Experimental results

Experiment gives Cu0.706Zn0.294 (polycrystal, 293 to 383 K) a linear thermal expansion coefficient of 19 10⁻⁶/K.